Measured properties

K2MoO(O2)F4(H2O) (Mo to terminal oxo oxygen, for Mo-O) by measurement -> bond length 1.64 Å
VS (oP8, shortest V-V distance, for V-V) by measurement -> bond length 2.95 Å
Er2Si2O7 (mean over SiO4 tetrahedra, for Si-O) by measurement -> bond length 1.621 Å
HoMo6S8 (for Ho-S) by measurement -> bond length 2.678 Å
RbHSO4 (I, O12-H1 donor bond, for O-H, 296 K) by measurement -> bond length 0.99 Å
Co2SiO4 (olivine, shortest, M(2)-O(2), for Co-O) by measurement -> bond length 2.071 Å
Cs2CuF6 (tetragonal, two longer bonds of elongated CuF6 octahedron, for Cu-F) by measurement -> bond length 1.77 Å
KBO2 (6-coordinate K site, for K-O) by measurement -> bond length 2.78 Å